Reported measurements

When Na6Ca5(CO3)8 (P63mc) is measured, the unit cell is a = 10.071 Å, c = 12.604 Å.
When LiNpF5 (I41/a) is measured, the unit cell is a = 14.75 Å.
Researchers measured CaRh1.2Sn4.5 (Pm-3n, Pr3Rh4Sn13 type) and found that its unit cell is a = 9.702 Å.
When Pb2Bi2S5 (cosalite) is measured, the unit cell is a = 19.09 Å, b = 23.89 Å, c = 4.058 Å.